Reported measurements

## Pb (99.9% pure, 293 to 473 K)
Lab-measured results
linear thermal expansion coefficient: 30 10⁻⁶/K

## NH4Al(SO4)2(H2O)12 (293 to 323 K)
Lab-measured results
linear thermal expansion coefficient: 9.5 10⁻⁶/K

## Y2(WO4)3 (orthorhombic, along a, 15 to 1073 K)
Lab-measured results
linear thermal expansion coefficient: -11 10⁻⁶/K

## Al (Fm-3m, fcc, 99.996% purity, 373 to 573 K)
Lab-measured results
linear thermal expansion coefficient: 25 10⁻⁶/K

## LiF (315.8 K)
Lab-measured results
linear thermal expansion coefficient: 35 10⁻⁶/K

## Mg (273 to 373 K)
Lab-measured results
linear thermal expansion coefficient: 26 10⁻⁶/K

## YBaCo3ZnO7 (ceramic, mean, in air, oxygen content nonstoichiometric (delta), 293 to 973 K)
Lab-measured results
linear thermal expansion coefficient: 7.7 10⁻⁶/K

## PbMoO4 (tetragonal, along c)
Lab-measured results
linear thermal expansion coefficient: 20 10⁻⁶/K